Reported measurements

Experiments find that SiO2 (C2/c, at 589 nm, coesite, middle principal value) has a refractive index of 1.595.
Experiments find that Se (at 1060 nm, trigonal, in the basal plane, 296 K) has a refractive index of 2.79.
Experiment gives B2O3 (amorphous, glass, water possibly not fully removed) a refractive index of 1.458.
Experiments find that Pd (Fm-3m, at 579 nm, fcc) has a refractive index of 1.62.
Experiment gives KBr (at 10600 nm) a refractive index of 1.54.
Experiment gives Bi4Ge3O12 (at 480 nm, at emission peak) a refractive index of 2.15.
Experiment gives CsF (at 300 nm) a refractive index of 1.506.
Experiments find that K (film, at 600 nm, 298 K) has a refractive index of 0.05.
Experiment gives CaFeSi2O6 (at 589 nm, hedenbergite, middle principal value) a refractive index of 1.737.
Experiments find that Y2O3 (film, visible) has a refractive index of 1.7.
Experiments find that LiNbO3 (at 532 nm, along c) has a refractive index of 2.233.
Experiment gives NH4H2AsO4 (at 589 nm, in the basal plane, 298 K) a refractive index of 1.5766.
Experiment gives CaCO3 (at 589 nm, calcite, in the basal plane, 293 K) a refractive index of 1.658.
Experiments find that HFe(SO4)2(H2O)4 (Pnma, at 589 nm, rhomboclase, least principal value) has a refractive index of 1.534.
Experiment gives Na3PO4(H2O2)4(H2O)2 (at 589 nm, middle principal value) a refractive index of 1.455.
Experiment gives Ag3AsS3 (proustite, mean of principal indices) a refractive index of 2.89.
Experiment gives PbCrO4 (at 589 nm, crocoite, monoclinic, middle principal value) a refractive index of 2.37.
Experiments find that Mg2(B6O7(OH)6)2(H2O)9 (at 589 nm, mcallisterite, in the basal plane) has a refractive index of 1.507.
Experiments find that K2Pt(NO2)2Br2Cl2 (least principal value) has a refractive index of 1.778.
Experiment gives PbMoO4 (I41/a, at 589 nm, wulfenite, in the basal plane) a refractive index of 2.402.
Experiment gives TiO2 (P42/mnm, at 589 nm, rutile, lower of two principal indices) a refractive index of 2.616.
Experiments find that NiO (Fm-3m, at 589 nm, rock-salt (NaCl structure)) has a refractive index of 2.27.
Experiments find that Se (at 396 nm, along c) has a refractive index of 4.2412.
Experiments find that CaMn4(SiO3)5 (at 589 nm, least principal value) has a refractive index of 1.729.